Reported measurements

Task: give the experimental result for AlAs (F-43m, at 540 nm, sphalerite).
Answer: refractive index 3.2

Task: give the experimental result for FeCl2 (R-3m, at 589 nm, lawrencite, in the basal plane).
Answer: refractive index 1.567

Q: What refractive index has been measured for SrFCl (at 589 nm, middle principal value)?
A: 1.651.

Task: give the experimental result for Na3AlF6 (film, cryolite, visible region).
Answer: refractive index 1.36

Q: What refractive index has been measured for PbFCl (at 589 nm, matlockite)?
A: 2.1.

Q: What refractive index has been measured for NaCl (at 420 nm)?
A: 1.5632.

Q: What refractive index has been measured for NiF2 (at 589 nm, along c)?
A: 1.56.

Task: give the experimental result for CaTiSiO5 (average index).
Answer: refractive index 1.9

Task: give the experimental result for Ca(UO2)6O4(OH)6(H2O)8 (Pna21, at 589 nm, becquerelite, greatest principal value).
Answer: refractive index 1.83

Q: What refractive index has been measured for Sr2SiO4 (at 589 nm, least principal value)?
A: 1.727.

Task: give the experimental result for ZnO (P63mc, at 450 nm, wurtzite, in the basal plane).
Answer: refractive index 2.106

Task: give the experimental result for Ba6Ti2Nb8O30 (at 589.3 nm, in the basal plane, 298 K).
Answer: refractive index 2.332